In the laboratory, Na2CuP1.5As0.5O7 (C2/c, ceramic, β-Na2CuP2O7 type, for Na, 533 to 653 K) shows an activation energy of ionic conduction of 0.6 eV.
According to lab measurements, Na3.8Zr2(SiO4)2.8(PO4)0.2 (ceramic, NASICON-type, for Na) has an activation energy of ionic conduction of 0.24 eV.
According to lab measurements, Na0.2Cu1.8S (approximate, superionic phase, near 400 °C) has an activation energy of ionic conduction of 0.21 eV.
According to lab measurements, LiTa3O8 (β, for Li) has an activation energy of ionic conduction of 0.78 eV.
According to lab measurements, Na2Ca3Si6O16 (polycrystal, effective activation energy, for Na) has an activation energy of ionic conduction of 1.37 eV.
According to lab measurements, (ZrO2)0.9(Sm2O3)0.1 (total conductivity in air, for O, 1073 to 1573 K) has an activation energy of ionic conduction of 0.95 eV.
According to lab measurements, Li1.3Ti1.7Al0.3(PO4)3 (ceramic, NASICON, total conductivity, apparent, approximate, non-Arrhenius, for Li, 298 to 473 K) has an activation energy of ionic conduction of 0.35 eV.
In the laboratory, AgBr (intrinsic, above room temperature, from fit of sigma (not sigma T), for Ag) shows an activation energy of ionic conduction of 0.79 eV.
According to lab measurements, Li2GeS3 (amorphous, melt-quenched glass, for Li) has an activation energy of ionic conduction of 0.51 eV.
In the laboratory, Na3Zr2Si2PO12 (NASICON, for Na, 573 K) shows an activation energy of ionic conduction of 0.15 eV.
In the laboratory, LiF (833 to 1023 K) shows an activation energy of ionic conduction of 1.99 eV.
According to lab measurements, AgBr (cation vacancy contribution, from sigma times T, for Ag, 293 to 453 K) has an activation energy of ionic conduction of 0.87 eV.
In the laboratory, NaBr (573 to 723 K) shows an activation energy of ionic conduction of 0.84 eV.
In the laboratory, PbI2 (548 to 648 K) shows an activation energy of ionic conduction of 1.29 eV.
According to lab measurements, KNO3 (below 130 C transition, along c, 363 to 403 K) has an activation energy of ionic conduction of 0.8 eV.
In the laboratory, SiO2 (amorphous, film, from ion drift mobility, thermal oxide, for Cu) shows an activation energy of ionic conduction of 0.93 eV.